Values from experiment

Task: give the experimental result for B2O3 (amorphous).
Answer: refractive index 1.467

Q: What refractive index has been measured for MgF2 (at 7500 nm, in the basal plane)?
A: 1.29.

Q: What refractive index has been measured for Ca3(AsO4)2(H2O)11 (P-1, at 589 nm, phaunouxite, middle principal value)?
A: 1.542.

Task: give the experimental result for MgAlBO4 (at 589 nm, sinhalite, middle principal value).
Answer: refractive index 1.695